Laboratory data

- Si3N4 (amorphous): static permittivity (experimental) 6.6
- Ba0.75Sr0.25Zn0.313Ta0.627Ti0.06O3 (ceramic, at 10 GHz): static permittivity (experimental) 40